Values from experiment

## NdBa0.5Sr0.5Co2O5 (P4/mmm, ceramic, tetragonal layered double perovskite, oxygen content 5+delta; includes oxygen loss on heating, 873 to 1173 K)
Measured results
linear thermal expansion coefficient: 30.01 10⁻⁶/K

## Pu0.9Al0.1 (δ, fcc, Pu-1.25 wt% Al alloy, 373 to 773 K)
Measured results
linear thermal expansion coefficient: 14 10⁻⁶/K